Values from experiment

Researchers measured Sr8Ga16Ge30 (clathrate, 298 K) and found that its elastic constant C44 is 37.2 GPa.
Researchers measured SiO2 (α-quartz, 773 K) and found that its elastic constant C44 is 44.1 GPa.
Researchers measured LiH (natural Li isotopes, adiabatic, 298 K) and found that its elastic constant C44 is 45.01 GPa.
When SiO2 (α-quartz, 573 K) is measured, the elastic constant C44 is 51.8 GPa.